La2IOs2 has no bandgap: it is a metal.

The accepted value for the bandgap of OsAs2 is 0.9 eV.